{"formula": "Cu5FeS4 (bornite)", "source": "experimental", "Vickers hardness [kgf/mm²]": 103}
{"formula": "Ti0.938Mo0.062 (polycrystal, β (cubic), as-cast, 11.78 wt% Mo, possible trace omega phase)", "source": "experimental", "Vickers hardness [kgf/mm²]": 389.62}
{"formula": "Cu0.706Zn0.294 (polycrystal, annealed commercial brass)", "source": "experimental", "Vickers hardness [kgf/mm²]": 65}
{"formula": "CoAs3 (skutterudite)", "source": "experimental", "Vickers hardness [kgf/mm²]": 653}
{"formula": "SiC (ceramic, α, 2 kgf load)", "source": "experimental", "Vickers hardness [kgf/mm²]": 2642}
{"formula": "FeMo", "source": "experimental", "Vickers hardness [kgf/mm²]": 931.98}
{"formula": "Mo0.9751Ir0.0249 (77 K)", "source": "experimental", "Vickers hardness [kgf/mm²]": 520}
{"formula": "ZrC (film, evaporated coating deposited at 800 C)", "source": "experimental", "Vickers hardness [kgf/mm²]": 1600}
{"formula": "Ni3B (load 0.05 kgf, 694 K)", "source": "experimental", "Vickers hardness [kgf/mm²]": 759}
{"formula": "Sc (P63/mmc, (10-10) face, hcp)", "source": "experimental", "Vickers hardness [kgf/mm²]": 39}
{"formula": "Ti0.61Nb0.39 (polycrystal, β, annealed 800 °C, water quenched)", "source": "experimental", "Vickers hardness [kgf/mm²]": 150}
{"formula": "Fe79.3B12.6Si3.8C2.5Al1.1Cu0.7 (amorphous, as-quenched metallic glass)", "source": "experimental", "Vickers hardness [kgf/mm²]": 1080}
{"formula": "Bi2S3 (Pnma, bismuthinite, 50 g load, natural mineral)", "source": "experimental", "Vickers hardness [kgf/mm²]": 170}
{"formula": "Cu0.8Ag1.2S (mckinstryite)", "source": "experimental", "Vickers hardness [kgf/mm²]": 60}
{"formula": "Al2O3 (ceramic, cutting tool ceramic)", "source": "experimental", "Vickers hardness [kgf/mm²]": 1600}
{"formula": "Fe2O3 (maghemite, 50 g load, 298 K)", "source": "experimental", "Vickers hardness [kgf/mm²]": 412}